Table 4. Band gap of some solids
Material	$E_g$ (eV)
magnesium dititanate (MgTi₂O₅)	3.6
trimagnesium dinitride (Mg₃N₂)	2.8